Laboratory data

[experimental] B4C: Knoop hardness = 2255 kgf/mm²
[experimental] TlCl (500 g load, along [100]): Knoop hardness = 12.8 kgf/mm²
[experimental] Be (unimplanted, 0.02 N load): Knoop hardness = 570 kgf/mm²
[experimental] KBr (200 g load): Knoop hardness = 7 kgf/mm²
[experimental] Al2O3 (R-3c, alpha): Knoop hardness = 3000 kgf/mm²
[experimental] SiC: Knoop hardness = 2500 kgf/mm²
[experimental] TiC: Knoop hardness = 2470 kgf/mm²
[experimental] ThO2 (thorianite, 823 K): Knoop hardness = 200 kgf/mm²
[experimental] TiB2 (P6/mmm, ceramic, HK0.1, >95% dense, 873 K): Knoop hardness = 1050 kgf/mm²
[experimental] SiO2 (flint): Knoop hardness = 820 kgf/mm²
[experimental] GaAs: Knoop hardness = 721 kgf/mm²
[experimental] NaF (Fm-3m): Knoop hardness = 60 kgf/mm²
[experimental] MnO (Fm-3m, (110) face, rocksalt, along [001]): Knoop hardness = 252 kgf/mm²
[experimental] AlAs (F-43m, zincblende, 300 K): Knoop hardness = 505 kgf/mm²
[experimental] Al2O3 (R-3c, corundum, melt grown, indenter axis parallel to c, after thermal treatment, along c): Knoop hardness = 2150 kgf/mm²
[experimental] NaCl (Fm-3m, (001) face, rocksalt, along [110]): Knoop hardness = 20 kgf/mm²